Iron orthoniobate (FeNbO4) has a band gap of 2.05 eV. CeORuP is a metal (E_g = 0 eV).